compound, source, thermal conductivity [W/(cm K)]
"Al6Si2O13 (ceramic, mullite, 673 K)", lab-measured, 0.046
"AlP (lattice part, 300 K)", lab-measured, 0.8
"Ta (at least 99.9% pure, 14 K)", lab-measured, 1.4
"Cu2O (99.9% pure, crystals with polycrystalline interface, 361.8 K)", lab-measured, 0.045
Si (400 K), lab-measured, 1.1
"Y3Fe5O12 (specimen cross-section 1.26 mm2, along [210], 4.2 K)", lab-measured, 0.05
"Al2O3 (R-3c, corundum, along a, 394 K)", lab-measured, 0.24
"C (graphite, pyrolytic, perpendicular to layer planes, along c, 273.2 K)", lab-measured, 0.064
GaAs, lab-measured, 0.43
"CuInSe2 (I-42d, chalcopyrite)", lab-measured, 0.09
"Cu (99.999% pure, 30 K)", lab-measured, 40
"C (Fd-3m, film, diamond, CVD film)", lab-measured, 21
Be2C (298 to 898 K), lab-measured, 0.21
"Mn27Si47 (in the basal plane, 298 K)", lab-measured, 0.053
"La (polycrystal, 273.2 K)", lab-measured, 0.13
AlN, lab-measured, 3.3